composition & method & Debye temperature [K] \\
\hline
InP (F-43m, zincblende, calorimetric, 80 K) & experiment & 357 \\
As2O5 (measured at about half the Debye temperature) & experiment & 240 \\
Zr (P63/mmc, hcp, calorimetric) & experiment & 250 \\
Er (P63/mmc, hcp, calorimetric) & experiment & 163 \\
Ar (solid, from T^3 law coefficient, calorimetric) & experiment & 88 \\
SnSe (from measured sound speeds, along b, elastic, 300 K) & experiment & 142 \\
KI (Fm-3m, rock salt) & experiment & 140 \\
KBr (0 K) & experiment & 173 \\
Pd (calorimetric) & experiment & 300 \\
Mg33.5Zn40Ga26.5 (Frank-Kasper-type icosahedral quasicrystal, calorimetric) & experiment & 353 \\
Cu (Debye function fit to specific heat, calorimetric) & experiment & 315 \\
Rb (measured at about half the Debye temperature) & experiment & 56 \\
Ce (from measurements near half the Debye temperature) & experiment & 110 \\
Cu (limit at 0 K, calorimetric) & experiment & 344.3 \\
Gd (calorimetric, 0 K) & experiment & 170 \\
Nb (calorimetric) & experiment & 273 \\
Al (from experimental elastic constants, elastic) & experiment & 402 \\
NaCl (high-temperature harmonic value, from entropy corrected to fixed volume, calorimetric) & experiment & 288 \\
Dy (Debye fit near T/theta = 0.3, calorimetric) & experiment & 210 \\
Nb (from low-temperature specific heat, critically selected value, calorimetric) & experiment & 277 \\
Zn (fit to specific heat near half the Debye temperature, calorimetric) & experiment & 235 \\
C (diamond) & experiment & 2240 \\
KCl (from heat capacity at T near half theta, calorimetric) & experiment & 230 \\
GdNi2 (from lattice heat capacity after subtracting a linear term, calorimetric, 100 to 150 K) & experiment & 266 \\